Experimental results

[experimental] NH4Br (CsCl type): unit cell = a = 4.05 Å
[experimental] Y2S(SiO4) (Ho2S[SiO4] type): unit cell = a = 6.05 Å, b = 6.9 Å, c = 10.65 Å
[experimental] Sr0.5Ba0.5Nb2O6 (tetragonal): unit cell = a = 12.45 Å, c = 3.95 Å
[experimental] CuPbAsS3 (seligmannite): unit cell = a = 8.08 Å
[experimental] CaSO4(H2O)0.5 (powder, bassanite, deuterated, 298 K): unit cell = b = 6.93 Å
[experimental] SiC (6H): unit cell = a = 3.07 Å, c = 15.12 Å
[experimental] KAl3(SO4)2(OH)6 (alunite, typical value, approximate): unit cell = a = 6.98 Å
[experimental] (NH4)2PdCl4 (tetragonal): unit cell = c = 4.26 Å